{"formula": "NaNO2 (at 589 nm, least principal value)", "source": "measured", "refractive index": 1.354}
{"formula": "Sb (at 1500 nm, along c)", "source": "measured", "refractive index": 4.8446}